Experimental results

Si (approximate, limited by pressure-induced phase transformation, 298 K) was studied experimentally, and its indentation hardness equals 10 GPa.